Values from experiment

## GaAs (acceptor, for C, 5 K)
Experimental results
defect level above the valence band: 26 meV

## CuGaSe2 (film, acceptor, approximate thermal activation energy, for Cu vacancy)
Experimental results
defect level above the valence band: 40 meV

## GaP (for Cu)
Experimental results
defect level above the valence band: 500 meV

## Ge (acceptor, -/-- transition, for Cu)
Experimental results
defect level above the valence band: 330 meV

## GaN (film, acceptor, thermal activation energy, heavily doped, for Mg)
Experimental results
defect level above the valence band: 155 meV

## ZnO (film, acceptor, grown on GaAs(001), for As)
Experimental results
defect level above the valence band: 100 meV

## CuGaSe2 (film, acceptor, tentative assignment, for Cu vacancy)
Experimental results
defect level above the valence band: 50 meV

## GaP (acceptor, for Cu, 4 K)
Experimental results
defect level above the valence band: 530 meV

## CuInSe2 (film, acceptor, p-type, for Cu on In site)
Experimental results
defect level above the valence band: 80 meV

## SiC (6H, acceptor, k2 site, thermal activation energy, tentative assignment, for Al, 150 to 320 K)
Experimental results
defect level above the valence band: 290 meV

## SiC (P63mc, 6H, acceptor, first of two levels, for Be, 300 to 1000 K)
Experimental results
defect level above the valence band: 420 meV

## Ge (acceptor, approximate, for Ga)
Experimental results
defect level above the valence band: 11 meV

## GaAs (shallow acceptor, for Be, 5 K)
Experimental results
defect level above the valence band: 28 meV

## GaN (acceptor, for Be)
Experimental results
defect level above the valence band: 150 meV

## ZnSe (acceptor, shallower of two listed levels, for P)
Experimental results
defect level above the valence band: 85 meV

## SiC (R3m, 15R, acceptor, hexagonal-like site, for Al)
Experimental results
defect level above the valence band: 206 meV

## SiC (4H, acceptor, shallowest reported, for Al)
Experimental results
defect level above the valence band: 190 meV

## Si (for Cu)
Experimental results
defect level above the valence band: 240 meV

## Ge (neutral acceptor, ionization energy, for B)
Experimental results
defect level above the valence band: 10.47 meV

## CdTe (hole trap, Br-compensated semi-insulating, for Cd vacancy-Br on Te site complex)
Experimental results
defect level above the valence band: 142 meV

## CdTe (shallow acceptor, Te site, for N)
Experimental results
defect level above the valence band: 56 meV

## CuGaSe2 (acceptor, annealed under Se, for Cu vacancy)
Experimental results
defect level above the valence band: 60 meV

## SiC (P63mc, 6H, acceptor, cubic site, for B)
Experimental results
defect level above the valence band: 723 meV

## Al0.7Ga0.3As (film, acceptor, MBE-grown, for Be)
Experimental results
defect level above the valence band: 41 meV